By experiment, one obtains for CeRu2Al10 (Cmcm, YbFe2Al10 type, unusual transition T0 to antiferromagnetic order) a Néel temperature of 27 K.